Laboratory data

YFe3 (crystalline compound, not amorphous) | experimental | magnetic order ferromagnetic
Y(Mn0.7Fe0.3)12 (I4/mmm) | experimental | magnetic order antiferromagnetic
VBO3 (R-3c, calcite type) | experimental | magnetic order ferromagnetic
Y1.5Gd1.5Al0.5Fe4.5O12 (Ia-3d, garnet) | experimental | magnetic order ferrimagnetic
GdFe2 | experimental | magnetic order ferrimagnetic
NaMn7O12 (weak ferromagnetism from spin canting) | experimental | magnetic order antiferromagnetic
GdPdIn (Fe2P type) | experimental | magnetic order ferromagnetic
BiFeO3 (R3c, rhombohedral, spiral spin structure, slightly canted) | experimental | magnetic order antiferromagnetic
Nd0.5Sr0.5MnO3 (low-temperature charge-ordered insulating phase) | experimental | magnetic order antiferromagnetic
Na2NiFeF7 (weberite type) | experimental | magnetic order ferrimagnetic
Ho (hexagonal, conical) | experimental | magnetic order ferromagnetic
Pt0.695Fe0.305 (k = [1/2 0 0] structure) | experimental | magnetic order antiferromagnetic